Forbidden gap
- LaFe4As12: 0 eV
- LaNb3O9: 3.22 eV